{"formula": "SrMoO4 (I41/a, scheelite, along c)", "source": "lab-measured", "thermal conductivity [W/(cm K)]": 0.041}
{"formula": "Si (diamond, 300 K)", "source": "lab-measured", "thermal conductivity [W/(cm K)]": 1.45}
{"formula": "Pt (1000 K)", "source": "lab-measured", "thermal conductivity [W/(cm K)]": 0.79}
{"formula": "InP (lattice part, 300 K)", "source": "lab-measured", "thermal conductivity [W/(cm K)]": 0.68}
{"formula": "GaAs", "source": "lab-measured", "thermal conductivity [W/(cm K)]": 0.49}
{"formula": "Li (373.2 K)", "source": "lab-measured", "thermal conductivity [W/(cm K)]": 0.818}
{"formula": "SiC (P63mc, 1.5e+18 carriers per cm³, 6H, n-type, along c, 298 K)", "source": "lab-measured", "thermal conductivity [W/(cm K)]": 3}
{"formula": "AlN (ceramic)", "source": "lab-measured", "thermal conductivity [W/(cm K)]": 0.7}
{"formula": "Cu (99.95% pure, 10 K)", "source": "lab-measured", "thermal conductivity [W/(cm K)]": 8}
{"formula": "AgInTe2 (I-42d, chalcopyrite)", "source": "lab-measured", "thermal conductivity [W/(cm K)]": 0.015}
{"formula": "SrTiO3 (along [100], 300 K)", "source": "lab-measured", "thermal conductivity [W/(cm K)]": 0.112}
{"formula": "ZrSiO4 (zircon, natural crystal with some impurity, along c, 411.6 K)", "source": "lab-measured", "thermal conductivity [W/(cm K)]": 0.0407}
{"formula": "Ni (1100 K)", "source": "lab-measured", "thermal conductivity [W/(cm K)]": 0.739}
{"formula": "Ni (298.2 K)", "source": "lab-measured", "thermal conductivity [W/(cm K)]": 0.916}
{"formula": "Y3Fe5O12 (zero field, 2.31 mm2 cross-section, along [321], 4.3 K)", "source": "lab-measured", "thermal conductivity [W/(cm K)]": 0.0425}
{"formula": "Ge (p-type, acceptor concentration about 1e14 cm-3, 30 K)", "source": "lab-measured", "thermal conductivity [W/(cm K)]": 10.5}
{"formula": "Cd (along c, 273.2 K)", "source": "lab-measured", "thermal conductivity [W/(cm K)]": 0.835}
{"formula": "Be (polycrystal, 373.2 K)", "source": "lab-measured", "thermal conductivity [W/(cm K)]": 1.68}
{"formula": "Mo2C (specimen found broken after test, 1865.4 K)", "source": "lab-measured", "thermal conductivity [W/(cm K)]": 0.256}
{"formula": "SiO2 (amorphous, film, thermal oxide)", "source": "lab-measured", "thermal conductivity [W/(cm K)]": 0.014}
{"formula": "Ag0.9963Au0.0037 (80 K)", "source": "lab-measured", "thermal conductivity [W/(cm K)]": 3.45}
{"formula": "Fe (100 K)", "source": "lab-measured", "thermal conductivity [W/(cm K)]": 1.52}
{"formula": "NaCl (134.6 K)", "source": "lab-measured", "thermal conductivity [W/(cm K)]": 0.137}
{"formula": "CaO (ceramic, 91% dense (8.75% porosity), 512.2 K)", "source": "lab-measured", "thermal conductivity [W/(cm K)]": 0.0983}
{"formula": "Ag0.899Pd0.101 (polycrystal, annealed)", "source": "lab-measured", "thermal conductivity [W/(cm K)]": 1.42}
{"formula": "KH2PO4 (at 273 or 293 K, along c)", "source": "lab-measured", "thermal conductivity [W/(cm K)]": 0.02}
{"formula": "Ir (291 K)", "source": "lab-measured", "thermal conductivity [W/(cm K)]": 1.483}
{"formula": "W (purity at least 99.9%, 3000 K)", "source": "lab-measured", "thermal conductivity [W/(cm K)]": 0.915}
{"formula": "C (diamond, approximate)", "source": "lab-measured", "thermal conductivity [W/(cm K)]": 22}
{"formula": "Pd (373.2 K)", "source": "lab-measured", "thermal conductivity [W/(cm K)]": 0.73}
{"formula": "CaF2 (356.7 K)", "source": "lab-measured", "thermal conductivity [W/(cm K)]": 0.0782}
{"formula": "Zn (at least 99.9% pure, 6 K)", "source": "lab-measured", "thermal conductivity [W/(cm K)]": 78}